Measured properties

Experiments find that Si (along [111], 293 K) has a longitudinal speed of sound of 9.35 km/s. Experiment gives Mg2SiO4 (forsterite, along [010]) a longitudinal speed of sound of 7.889 km/s. Experiments find that KF (298 K) has a longitudinal speed of sound of 4.64 km/s. Experiment gives Al2O3 (trigonal, along [100]) a longitudinal speed of sound of 11 km/s. Experiment gives Mg2TiO4 (Fd-3m, polycrystal, spinel) a longitudinal speed of sound of 8.48 km/s. Experiment gives Bi (plate (bulk) velocity) a longitudinal speed of sound of 2.18 km/s. Experiments find that SnO2 (P42/mnm, rutile, Hill average from single-crystal constants, 298 K) has a longitudinal speed of sound of 7.062 km/s. Experiments find that Au has a longitudinal speed of sound of 3.48 km/s. Experiments find that Nb3Ga (300 K) has a longitudinal speed of sound of 5.87 km/s. Experiment gives Fe3O4 (Fd-3m, magnetite, along [001]) a longitudinal speed of sound of 7.29 km/s. Experiments find that MnO (Fm-3m, rock salt, Hill average from single-crystal constants, 296 K) has a longitudinal speed of sound of 6.669 km/s. Experiment gives HIO3 (α, along b) a longitudinal speed of sound of 2.89 km/s.